Experimental results

AgGaTe2 (I-42d, chalcopyrite, 300 K) by measurement -> unit cell a = 6.3 Å